Laboratory data

## Co2FeGe (Heusler)
Experimental results
saturation moment per atom: 1.48 μB

## Mn3O4
Experimental results
saturation moment per atom: 0.223 μB